Experiments find that U (γ, body-centred cubic, 1078 K) has a density of 18.06 g/cm³.
Experiments find that Fe(UO2)2(AsO4)2(H2O)8 (metakahlerite) has a density of 3.84 g/cm³.
Experiments find that TiO2 (I41/amd, powder, anatase, typical pigment grade) has a density of 3.8 g/cm³.
Experiments find that CaMgSi2O6 (monoclinic) has a density of 3.28 g/cm³.